## W (bcc, 293 K)
Experimental results
heat capacity: 23.9 J/(mol K)